Reported measurements

In the laboratory, Pd2Si (P-62m, Fe2P type (C22), Si-rich limit) shows a unit cell of a = 6.53 Å, c = 3.44 Å.

In the laboratory, HfNbTaTiZr (Im-3m, polycrystal, bcc, made by powder metallurgy) shows a unit cell of a = 3.4 Å.

According to lab measurements, Cd (P63/mmc, hcp, 298 K) has a unit cell of a = 2.97 Å, c = 5.61 Å.

According to lab measurements, Ba4Mn2Si2Te9 (orthorhombic) has a unit cell of a = 13.47 Å, b = 8.72 Å, c = 10 Å.

According to lab measurements, SiO2 (P41212, α-cristobalite, 473 K) has a unit cell of a = 4.97 Å, c = 6.93 Å.

In the laboratory, HoOOH (P-421m, tetragonal) shows a unit cell of a = 5.54 Å, c = 5.41 Å.

In the laboratory, C (graphite, hP4, 298 K) shows a unit cell of a = 2.46 Å, c = 6.71 Å.

In the laboratory, Au2Bi (cubic) shows a unit cell of a = 7.96 Å.

According to lab measurements, Ca2LaZr2Ga3O12 (Ia-3d, powder) has a unit cell of a = 12.75 Å.

According to lab measurements, Ti2S3 (P63mc, 4-layer polytype) has a unit cell of a = 3.42 Å.

In the laboratory, La9.66Si5BO26 (P63/m, apatite) shows a unit cell of a = 9.63 Å, c = 7.2 Å.

In the laboratory, CsMnCl3 (hexagonal) shows a unit cell of a = 7.29 Å, c = 27.44 Å.

In the laboratory, SrTiO3 (cubic) shows a unit cell of a = 3.9 Å.

According to lab measurements, Pm2O3 (B-type) has a unit cell of a = 14.25 Å, b = 3.66 Å, c = 8.93 Å.

According to lab measurements, Pd33.3In42.1Sb24.6 (τ1, tetragonal) has a unit cell of a = 6.43 Å, c = 24.53 Å.

According to lab measurements, FeZn13 (ζ) has a unit cell of b = 7.61 Å, c = 5.06 Å.